By experiment, one obtains for Pb a density of 11.273 g/cm³.
Measurements on MnEr4S7 (C2/m, monoclinic, Y5S7 type) yield a density of 6.05 g/cm³.
By experiment, one obtains for KAlSi3O8 (orthoclase, natural mineral, typical value) a density of 2.56 g/cm³.
Measurements on Mg0.62Al0.24Ca0.03Fe0.05Ti1.88V0.04Si0.02O5 (anosovite, crystals in titania-bearing blast-furnace slag) yield a density of 3.81 g/cm³.
By experiment, one obtains for Mn2SiO4 (Pnma, olivine) a density of 4.04 g/cm³.
Measurements on NH4MgPO4(H2O) (orthorhombic) yield a density of 2.17 g/cm³.
By experiment, one obtains for Ga2S (hexagonal) a density of 4.2 g/cm³.
Measurements on AgI (γ, 298 K) yield a density of 5.68 g/cm³.
By experiment, one obtains for Sb2S3 (stibnite, 298 K) a density of 4.57 g/cm³.
By experiment, one obtains for BaBr2(H2O)2 (monoclinic) a density of 3.85 g/cm³.
Measurements on BiTaO4 yield a density of 9.149 g/cm³.
Measurements on SiO2 (quartz, natural milky quartz, from specific gravity) yield a density of 2.65 g/cm³.
By experiment, one obtains for Ti7Cl16 (orthorhombic) a density of 2.96 g/cm³.
By experiment, one obtains for EuF3 (Pnma, orthorhombic) a density of 6.78 g/cm³.
Measurements on NaFeS2(H2O)2 (erdite, monoclinic) yield a density of 2.3 g/cm³.
Measurements on FeS2 (pyrite, given as specific gravity) yield a density of 5 g/cm³.
By experiment, one obtains for CuFe2(SO4)4(H2O)6 (P21/c, ransomite, from unit cell) a density of 2.735 g/cm³.
By experiment, one obtains for Pb0.939Tl0.061 (77 K) a density of 11.567 g/cm³.
Measurements on La (α, 300 K) yield a density of 6.17 g/cm³.
Measurements on Ba yield a density of 3.63 g/cm³.
By experiment, one obtains for Al2Si2O5(OH)4 (Cc, dickite) a density of 2.588 g/cm³.
Measurements on (KSO3)2NH yield a density of 2.515 g/cm³.
By experiment, one obtains for CsZnErTe3 (orthorhombic, calculated from X-ray cell, 153 K) a density of 5.916 g/cm³.
Measurements on CaAl2Si3O10(H2O)3 (scolecite, approximate, natural mineral) yield a density of 2.3 g/cm³.
By experiment, one obtains for Na2CO3(H2O)10 (specific gravity relative to water) a density of 1.454 g/cm³.
By experiment, one obtains for Pb2As2S5 (P21/m, dufrenoysite, from lattice constants) a density of 5.61 g/cm³.
Measurements on K4Fe(CN)6(H2O)3 (C2/c, monoclinic) yield a density of 1.85 g/cm³.
Measurements on Ta2O5 (orthorhombic) yield a density of 8.2 g/cm³.
By experiment, one obtains for SrHBr (P4/nmm, PbClF type, 298 K) a density of 4.22 g/cm³.
By experiment, one obtains for CsIO4 (Pnma, H0_4) a density of 4.259 g/cm³.
By experiment, one obtains for Pb7S2Br10 (hexagonal, directly measured) a density of 6.77 g/cm³.
By experiment, one obtains for TaSe2 (P63/mmc, 2H) a density of 8.669 g/cm³.